In the laboratory, LaAs (Fm-3m, NaCl structure) shows a unit cell of a = 6.15 Å.

According to lab measurements, YClH0.81 (R-3m, ZrBr type) has a unit cell of a = 3.75 Å, c = 27.46 Å.

In the laboratory, CuZn (Pm-3m, CsCl type (B2)) shows a unit cell of a = 2.95 Å.

According to lab measurements, FeP4 (orthorhombic high-pressure (p), 298 K) has a unit cell of a = 5 Å, b = 10.21 Å, c = 5.53 Å.

According to lab measurements, K9(H2O)10Al9Si23O64 (montesommaite) has a unit cell of a = 10.1 Å, b = 10.1 Å, c = 17.31 Å.

In the laboratory, K3Ir(NO2)6 shows a unit cell of a = 10.59 Å.

In the laboratory, CsI (powder, 293 K) shows a unit cell of a = 4.57 Å.

In the laboratory, Ag1.5Cu0.5Se (fcc, 488 K) shows a unit cell of a = 6.11 Å.

In the laboratory, Fe4N (γ' (fcc)) shows a unit cell of a = 3.79 Å.

According to lab measurements, Ca(Cu0.66Zn0.34)4(OH)6(SO4)2(H2O)3 (serpierite) has a unit cell of a = 22.19 Å, b = 6.25 Å, c = 21.85 Å.

According to lab measurements, TiO (Fm-3m, B1, 298 K) has a unit cell of a = 4.18 Å.

According to lab measurements, K2BeC60 (fcc, nominal composition, KCl by-product present) has a unit cell of a = 14.27 Å.

According to lab measurements, Cs2LiTmBr6 (P63/mmc, 6L) has a unit cell of a = 7.77 Å, c = 19.25 Å.

According to lab measurements, La10Si5.2Fe0.8O26.6 (P63/m, apatite) has a unit cell of a = 9.73 Å.

In the laboratory, La1.8Ba0.2CuO3.9F0.11 (powder, 214 structure) shows a unit cell of a = 3.79 Å, c = 13.26 Å.

In the laboratory, Ni3Al shows a unit cell of a = 3.56 Å.

According to lab measurements, Nd2S3 (I41/acd, β) has a unit cell of a = 14.99 Å, c = 19.9 Å.

According to lab measurements, InLaS3 (orthorhombic) has a unit cell of a = 11.81 Å.

According to lab measurements, Mg2SiO4 (forsterite (olivine), 298 K) has a unit cell of a = 4.76 Å, b = 10.23 Å, c = 5.99 Å.

In the laboratory, TbRuB2 (orthorhombic LuRuB2 type) shows a unit cell of a = 5.9 Å, b = 5.31 Å, c = 6.37 Å.

According to lab measurements, Li2SO4 (monoclinic) has a unit cell of a = 8.27 Å, b = 4.96 Å, c = 8.46 Å.

According to lab measurements, HCl (Fm-3m, I (cubic), 118.5 K) has a unit cell of a = 5.48 Å.

In the laboratory, YNbO4 (β-fergusonite) shows a unit cell of a = 7.04 Å, b = 10.95 Å, c = 5.3 Å.

In the laboratory, TbN (Fm-3m, NaCl type) shows a unit cell of a = 4.93 Å.

According to lab measurements, OsC (hexagonal, phase not confirmed by later work) has a unit cell of a = 2.91 Å, c = 2.82 Å.

According to lab measurements, ZnNa2P2O7 has a unit cell of a = 7.69 Å, c = 10.27 Å.

In the laboratory, YbY2Se4 (α, rhombohedral CaHo2Se4 type) shows a unit cell of a = 4.12 Å, c = 20.4 Å.

In the laboratory, BaFe18O27 (W-type) shows a unit cell of c = 32.84 Å.

In the laboratory, SnMo6S8 shows a unit cell of a = 9.19 Å, c = 11.34 Å.

In the laboratory, Mg3(SiO4)F1.8(OH)0.2 (norbergite) shows a unit cell of a = 4.71 Å, b = 10.27 Å, c = 8.75 Å.

According to lab measurements, ErGaZn4O7 (P63/mmc, (1,4)-type) has a unit cell of a = 3.31 Å, c = 32.51 Å.

According to lab measurements, IrSn1.5Te1.5 (trigonal) has a unit cell of a = 13.19 Å.